Measured properties

Researchers measured Ag0.99Pd0.01 (273 K) and found that its resistivity is 1.9 μΩ cm.

Researchers measured K (336.35 K) and found that its resistivity is 9.2 μΩ cm.

Researchers measured Fe (commercial ingot iron, 298 K) and found that its resistivity is 9.3 μΩ cm.

When NiMnSb (F-43m, C1_b half-Heusler, approximate) is measured, the resistivity is 60 μΩ cm.

Researchers measured HfC0.80 (298 K) and found that its resistivity is 124 μΩ cm.

When Sm (ideal, residual resistivity subtracted, 273 K) is measured, the resistivity is 95 μΩ cm.

When Nd (hexagonal, 295 K) is measured, the resistivity is 59 μΩ cm.

When Al (Fm-3m, fcc, limit for highest purity, annealed, 273 K) is measured, the resistivity is 2.5 μΩ cm.